Reported measurements

According to lab measurements, Cu (approximate value, 298 K) has an electron mean free path of 40 nm.